Experimental results

By experiment, one obtains for CaCO3 (R-3c, calcite, in the basal plane, 273 K) a thermal conductivity of 4.64 W/(m K).